Values from experiment

| compound | activation energy of diffusion [kcal/mol], experimental |
|---|---|
| Nb (polycrystal, for Co, 1823 to 2303 K) | 70.5 |
| Nb0.2Ti0.8 (interdiffusion, from smoothed plot against composition, for Nb, 1273 to 1863 K) | 44 |
| Ni (polycrystal, for Ni, 1315 to 1677 K) | 68 |
| Zr (polycrystal, α, for C, 873 to 1123 K) | 36.23 |
| H2O (polycrystal, ice, lattice diffusion of ions in polycrystalline ice, for Na) | 9.8 |
| Fe (γ, best fit to combined results, for Fe, 1323 to 1673 K) | 68 |
| Cu (annealed, for Sn) | 40 |
| Ti (β, chemical diffusion, for N, 1173 to 1843 K) | 33.8 |
| Zr (β, for U) | 47.3 |
| Au (volume self-diffusion, for Au) | 41.7 |
| Ta (0-1.13 at% O, for O, 973 to 1673 K) | 26.7 |
| Ti (polycrystal, β, 99.62% pure, for C, 1373 to 1673 K) | 20 |
| UO2.08 (derived from sintering kinetics, O/U 2.08, for U) | 55 |
| Fe (polycrystal, γ, for S, 1223 to 1523 K) | 53 |
| Au (Fm-3m, fcc, for Au, 977 to 1321 K) | 41.7 |
| Fe (γ, 0.4 wt% C, for C, 1273 to 1473 K) | 31.35 |
| Zn (for Zn, along c, 513 to 673 K) | 21.8 |
| Ni (chemical diffusion, 0-4 at.% Mn, for Mn, 1373 to 1573 K) | 67.1 |
| Cu (for S, 1073 to 1273 K) | 49.2 |
| Ti (Im-3m, beta, for H, 873 to 1273 K) | 6.64 |
| Ni0.514Co0.486 (for Co, 974 to 1092 K) | 61.5 |
| Mo (polycrystal, for Co, 2173 to 2573 K) | 100 |
| Mo0.162Nb0.838 (intrinsic diffusion coefficient, for Nb) | 131 |
| NaCl (low-temperature branch, for Na, 663 to 823 K) | 17.7 |
| CoO (Fm-3m, rock salt, cobalt-deficient, in 1 atm O2, for Co, 1073 to 1623 K) | 34.5 |
| Fe0.9947V0.0053 (polycrystal, γ, paramagnetic, for Fe, 1373 to 1573 K) | 68.9 |
| Cu (polycrystal, for Ce, 1039 to 1220 K) | 27.6 |
| Si (p-type 1e17 cm-3, P2O5-CaO glass source, surface concentration 3e18 cm-3, for P, 1470 to 1590 K) | 78.4 |
| Zn (lattice diffusion, for Zn) | 23 |
| Fe (Im-3m, polycrystal, δ, for Fe, 1701 to 1765 K) | 57.5 |
| SiO2 (quartz, for Na, in the basal plane, 873 to 1063 K) | 27 |
| Ti (polycrystal, β, for W, 1173 to 1523 K) | 43.9 |